compound	Debye temperature (lab-measured) [K]
Sn (moderate-temperature value)	170
Gd (from specific heat at T near half the Debye temperature, calorimetric)	160
YBa2Cu3O7 (superconducting crystal with Tc 89 K, calorimetric)	392
CdGeAs2 (I-42d, chalcopyrite, elastic, 4.2 K)	257
SrTiO3 (oxygen-deficient, n-type)	433
Au (extrapolated to 0 K, elastic, 0 K)	162
Cu (from Bloch-Gruneisen description of resistivity, resistivity)	333
Ir (cubic, elastic, 0 K)	430
InSb (F-43m, zincblende, calorimetric, 130 K)	254
Pb (approximate value)	88
Be (from measurements near half the Debye temperature)	940
Tm (low-temperature value)	200
Cu (from Bloch-Grüneisen function, resistivity)	320
HfB2 (calorimetric)	499
KBr (elastic)	170
ZrSiO4 (zircon, derived from elastic constants, elastic)	725
SrTiO3 (Pm-3m, perovskite, cubic, Hill average of single-crystal constants, elastic, 298 K)	690
CsPbCl3 (Pm-3m, cubic perovskite, from Hill average velocities, elastic, 323 K)	119
Nb3Sn (Pm-3n, A15, low-temperature limit)	208
CsAl(SO4)2(H2O)12 (counted per ion, not per atom, elastic)	137
Pt (high-T fit to heat capacity near half the Debye temperature, calorimetric)	225
KF (low-temperature limit, calorimetric)	336
KBr (Fm-3m, NaCl structure, near 0 K, elastic, 0 K)	172
Re (P63/mmc, hcp, 298 K)	275